Measured properties

| compound | density [g/cm³], measured |
|---|---|
| Fe (listed as specific gravity) | 7.87 |
| TaC0.91 (Fm-3m, NaCl type) | 14.3 |